Measured properties

Si3N4 (ceramic, bearing ball) by measurement -> Poisson's ratio 0.27
H2O (ice, 269 K) by measurement -> Poisson's ratio 0.33
Hg2I2 (tetragonal, Hill average from single-crystal constants, 298 K) by measurement -> Poisson's ratio 0.368
LiI (Fm-3m, rock salt, Hill average of single-crystal constants, 295 K) by measurement -> Poisson's ratio 0.261
SiC (ceramic, armour-grade tile, density 3.152 g/cm3) by measurement -> Poisson's ratio 0.17
Ge (298 K) by measurement -> Poisson's ratio 0.207
Gd3Ga5O12 (garnet, Hill average of single-crystal constants, adiabatic, 293 K) by measurement -> Poisson's ratio 0.282
Cu (Fm-3m, fcc, Hill average from measured single-crystal constants, 298 K) by measurement -> Poisson's ratio 0.35
Cu (approximate typical value) by measurement -> Poisson's ratio 0.33
RbBr (adiabatic, Hill average of single-crystal elastic constants, 298 K) by measurement -> Poisson's ratio 0.296
LiBr (Fm-3m, rock salt, Hill average of single-crystal elastic constants, 300 K) by measurement -> Poisson's ratio 0.259
SiC (ceramic, dense sintered) by measurement -> Poisson's ratio 0.18
Be (P63/mmc) by measurement -> Poisson's ratio 0.046
PbCl2 (orthorhombic, isotropic Hill average from single-crystal elastic constants, 298 K) by measurement -> Poisson's ratio 0.342
Ho (polycrystal, 300 K) by measurement -> Poisson's ratio 0.24
ZnSe by measurement -> Poisson's ratio 0.28